Measurements on NaY9(SiO4)6O2 (P63/m, apatite) yield a unit cell of c = 6.75 Å.

Measurements on RbPaF6 (orthorhombic) yield a unit cell of a = 5.86 Å, b = 11.97 Å, c = 8.04 Å.

By experiment, one obtains for Cu2ZnGeTe4 (α, tetragonal) a unit cell of a = 5.999 Å.

By experiment, one obtains for SmS2 (LaS2 type, cubic) a unit cell of a = 7.96 Å.

Measurements on Th2Cu (I4/mcm, C16) yield a unit cell of a = 7.324 Å, c = 5.816 Å.

By experiment, one obtains for Ca2MgWO6 a unit cell of a = 5.425 Å, b = 5.551 Å, c = 7.722 Å.

By experiment, one obtains for Ba(H2PO4)2 (orthorhombic) a unit cell of a = 10.25 Å, b = 7.798 Å, c = 8.566 Å.

Measurements on NH4CdCl3 yield a unit cell of a = 9.017 Å, b = 14.911 Å, c = 3.99 Å.